Experimental results

- C (Fd-3m, diamond, isothermal, derived from measured elastic constants, 298 K): bulk modulus (measured) 442 GPa
- Fe2SiO4 (isothermal, 700 K): bulk modulus (measured) 126.1 GPa
- K (300 K): bulk modulus (measured) 2.9 GPa
- CsAl(SO4)2(H2O)12 (adiabatic, from single-crystal constants, 298 K): bulk modulus (measured) 20.64 GPa
- Mg (polycrystal, approximate, 298 K): bulk modulus (measured) 34 GPa
- Ni (298 K): bulk modulus (measured) 190.5 GPa
- Ti (P63/mmc, hcp): bulk modulus (measured) 105 GPa
- SiC: bulk modulus (measured) 234 GPa
- N (solid, isothermal, 77 K): bulk modulus (measured) 1.2 GPa
- RbH (6-coordinated): bulk modulus (measured) 10 GPa
- LiIO3: bulk modulus (measured) 33.5 GPa
- NaClO3 (isothermal): bulk modulus (measured) 24.6 GPa
- Fe (P63/mmc, hcp, Vinet EoS fit, extrapolated to zero pressure, 298 K): bulk modulus (measured) 163 GPa
- K (isothermal, 334.8 K): bulk modulus (measured) 2.89 GPa
- Ti: bulk modulus (measured) 108.4 GPa
- KBr0.765I0.235 (Fm-3m, rock salt, adiabatic, from single-crystal constants, 300 K): bulk modulus (measured) 14.01 GPa